composition	density (measured) [g/cm³]
Ag0.9808Cd0.0192 (298 K)	10.483
Ce2O3 (powder, given as specific gravity)	7
BeO (α, hexagonal, theoretical density)	3.008
CsTmSiS4 (orthorhombic, from X-ray cell)	4.12
Al (fiber or wire, from specific gravity)	2.7
W (Im-3m, bcc, 293 K)	19.2
KMgCl3(H2O)6 (Pnna, carnallite)	1.6
InSb (F-43m, zinc blende)	5.789
Ca3Cr2Si3O12 (Ia-3d, uvarovite, calculated from lattice constant)	3.85
Co3(NH3)8(OH)2(NO2)2(CN)2(ClO4)3(NaClO4)(H2O)2 (C2, X-ray density)	2.07
Mg7Si8O22(OH)2 (anthophyllite, orthorhombic, 298 K)	2.85
Fe2(SO4)3(H2O)9 (298 K)	2.1
Ca2SnAl2Si6O18(OH)2(H2O)2 (eakerite, monoclinic)	2.93
Fe (291 K)	7.875
Ti2AlN (211 MAX phase)	4.25
Sr2SiS4 (monoclinic)	3.23